Task: give the experimental result for NbS3 (S-S pair, for S-S).
Answer: bond length 2.05 Å

Task: give the experimental result for Nb3Ge (Pm-3n, A15, for Ge-Nb).
Answer: bond length 2.87 Å

Task: give the experimental result for Mg0.75Fe1.10Mn0.15SiO4 (Pnma, olivine (hortonolite), M2 site, polyhedron mean, for (Fe,Mg)-O).
Answer: bond length 2.167 Å

Q: What bond length has been measured for CuCl2 (short in-chain distance, for Cu-Cl)?
A: 2.3 Å.

Q: What bond length has been measured for MnS (Fm-3m, α, alabandite, for Mn-S)?
A: 2.612 Å.

Q: What bond length has been measured for Ti (P63/mmc, hcp, for Ti-Ti, 298 K)?
A: 2.91 Å.

Task: give the experimental result for SrZrO3 (perovskite, for Zr-O).
Answer: bond length 2.05 Å

Task: give the experimental result for Eu2Hf2O7 (Fd-3m, powder, pyrochlore, two short bonds, for Eu-O).
Answer: bond length 2.28 Å

Task: give the experimental result for Ni0.66Mo6Se8 (P-1, triclinic, mean intracluster distance, for Mo-Mo).
Answer: bond length 2.73 Å

Task: give the experimental result for Zn2SiO4 (R-3, willemite, mean of M2 tetrahedron, for Zn-O).
Answer: bond length 1.976 Å

Task: give the experimental result for NiP2 (Pa-3, pyrite, for Ni-P).
Answer: bond length 2.29 Å

Q: What bond length has been measured for Mn2B (I4/mcm, CuAl2 type, for Mn-Mn)?
A: 2.357 Å.

Task: give the experimental result for Cs2Mo6Te6 (P63/m, Tl2Mo6Se6 type, within Mo3 triangle, for Mo-Mo).
Answer: bond length 2.661 Å

Q: What bond length has been measured for Nb6F15 (Im-3m, metal-metal distance within M6 octahedron, for Nb-Nb)?
A: 2.8 Å.

Q: What bond length has been measured for Ag2PbO2 (C2/c, shorter of two distances, for Ag-O)?
A: 2.08 Å.

Q: What bond length has been measured for Na2NiZr(P2O7)2 (average over Na(1) site polyhedron, for Na-O)?
A: 2.628 Å.

Task: give the experimental result for GeUO4 (for U-O).
Answer: bond length 2.39 Å

Q: What bond length has been measured for CuAu (P4/mmm, tP4-CuAu, for Au-Au)?
A: 2.811 Å.

Q: What bond length has been measured for Ag6Mo10O33 (P-1, shortest of the Mo-O distances, for Mo-O)?
A: 1.69 Å.

Q: What bond length has been measured for CaMgSi2O6 (C2/c, diopside, Ca-O(2) bond, two equal, for Ca-O)?
A: 2.35 Å.

Q: What bond length has been measured for Rb1.75Pt(CN)4(H2O)1.5 (monoclinic, for Pt-Pt, 298 K)?
A: 2.94 Å.

Q: What bond length has been measured for Po (Pm-3m, simple cubic, for Po-Po, 298 K)?
A: 3.35 Å.

Task: give the experimental result for NiCd5 (P-43m, NiCd5 type, primitive cubic gamma, Ni site has 4/5 Ni + 1/5 Cd, for Ni-Cd).
Answer: bond length 2.709 Å

Task: give the experimental result for K4Si4 (for Si-Si).
Answer: bond length 2.46 Å